Experiments find that Fe75P15C10 (amorphous) has a spin-wave stiffness of 120 meV Å².
Experiment gives Co (polycrystal, bulk nanocrystalline, electrodeposited, 295 K) a spin-wave stiffness of 500 meV Å².
Experiments find that Fe (film, (110) face, acoustic surface mode, not bulk; 24 atomic layers on W(110), along Gamma-H, for Fe, 300 K) has a spin-wave stiffness of 160 meV Å².
Experiments find that Fe (Im-3m, bcc, low-temperature value D0) has a spin-wave stiffness of 311 meV Å².
Experiments find that Co2FeSi (Fm-3m, film, L2_1, 298 K) has a spin-wave stiffness of 715 meV Å².
Experiment gives Fe (Im-3m, bcc) a spin-wave stiffness of 280 meV Å².
Experiment gives Ni (295 K) a spin-wave stiffness of 391 meV Å².
Experiment gives Ni (295 K) a spin-wave stiffness of 364 meV Å².
Experiments find that Ni (from T^3/2 coefficient of spontaneous magnetization) has a spin-wave stiffness of 371 meV Å².
Experiments find that (Fe0.65Ni0.35)75P16B6Al3 (amorphous) has a spin-wave stiffness of 115 meV Å².
Experiments find that Co2MnSi (Fm-3m, film, L2_1, 298 K) has a spin-wave stiffness of 575 meV Å².
Experiments find that Fe0.496Ni0.504 (extrapolated to 0 K, 0 K) has a spin-wave stiffness of 245 meV Å².
Experiment gives Fe0.5Ni0.5 (293 K) a spin-wave stiffness of 200 meV Å².
Experiments find that Fe0.658Ni0.342 has a spin-wave stiffness of 77 meV Å².